Experimental results

TlBr (293 K) by measurement -> elastic constant C12 15 GPa